formula	melting point (lab-measured) [K]
N2O4 (solid, equilibrium mixture with NO2 monomer)	262